Experimental results

When Ba is measured, the Debye temperature is 113 K.
Researchers measured Ir (cubic) and found that its Debye temperature is 420 K.
Researchers measured Cu (Fm-3m, fcc, diffraction) and found that its Debye temperature is 322 K.
When Al2O3 (α (sapphire), effective value for O sublattice, from room-temperature B-value, for O, diffraction, 298 K) is measured, the Debye temperature is 995 K.
When Li (from heat capacity at T via T^3 law, calorimetric, 30 K) is measured, the Debye temperature is 356 K.
Researchers measured Si (fitted to room-temperature data, calorimetric, 298 K) and found that its Debye temperature is 625 K.
When Dy (calorimetric, 298 K) is measured, the Debye temperature is 158 K.
Researchers measured Cu (from compressibility, density and Poisson's ratio, isotropic, elastic) and found that its Debye temperature is 329 K.
Researchers measured Ba6Ge25 (type-IX clathrate) and found that its Debye temperature is 240 K.
Researchers measured Al62.5Cu24.5Fe13 (icosahedral quasicrystal, Mackay-type, calorimetric) and found that its Debye temperature is 560 K.
Researchers measured CaF2 (low-temperature limit T to 0, calorimetric) and found that its Debye temperature is 508 K.
Researchers measured LiF (Fm-3m) and found that its Debye temperature is 735 K.